Experimental results

H2O (ice, at the normal melting point, 273 K) | measured | density 0.917 g/cm³
Cs (bcc, 227 K) | measured | density 1.91 g/cm³
Co2O3 (cubic) | measured | density 5.18 g/cm³
ZnGa2S4 (I-4, defect chalcopyrite, structure assignment uncertain) | measured | density 3.8 g/cm³
Nd (hex) | measured | density 7 g/cm³
KCl (200 K) | measured | density 2.0063 g/cm³
VB2 | measured | density 5.062 g/cm³
Li (β, bcc, 293 K) | measured | density 0.53 g/cm³
BaGeOS2 (orthorhombic, calculated from X-ray cell) | measured | density 3.848 g/cm³
MgHAsO4(H2O)7 | measured | density 1.94 g/cm³
Pb6As2O7Cl4 (heliophyllite) | measured | density 6.89 g/cm³
K2Zn(CN)4 | measured | density 1.673 g/cm³
B0.29Ga0.71PO4 (tetragonal, calculated from X-ray cell) | measured | density 3.084 g/cm³
K0.36(NH4)0.64Al(SO4)2(H2O)12 (alum) | measured | density 1.681 g/cm³
GdCl3 | measured | density 4.412 g/cm³
S (Fddd, orthorhombic, S8 rings, 298 K) | measured | density 2.0671 g/cm³
NaBr (Fm-3m) | measured | density 3.205 g/cm³
P (red) | measured | density 2.32 g/cm³
Na3Pb2(SO4)3Cl (hexagonal, directly measured, not from cell) | measured | density 4.5 g/cm³
CuCl2 (C2/m) | measured | density 3.386 g/cm³
Fe(OH)SO4(H2O)5 (R-3, fibroferrite) | measured | density 1.95 g/cm³
K2Si2O5 (298 K) | measured | density 2.456 g/cm³
Au (Fm-3m, fcc, solid near the melting point) | measured | density 18.474 g/cm³
MgCO3 (R-3c, magnesite) | measured | density 3.01 g/cm³